Laboratory data

composition & method & heat of adsorption [eV] \\
\hline
NaCl ((100) face, single adatom, from nucleation-model analysis, for Au) & experiment & 0.49 \\
NaCl ((100) face, single adatom, from nucleation-model analysis, for Ag) & experiment & 0.41 \\
C (graphite, differential heat, zero-coverage limit, graphitized carbon black, for CHCl3, 297.4 K) & experiment & 0.3244 \\
Ni ((111) face, binding energy relative to free O atom, for O) & experiment & 5 \\
W (low coverage, for Ba) & experiment & 4.68 \\
NaCl (desorption activation energy, for Al) & experiment & 0.6 \\
NiO ((100) face, low coverage, vacuum-cleaved, for CO) & experiment & 0.3 \\
Ag ((111) face, fcc, for C6H6) & experiment & 0.69 \\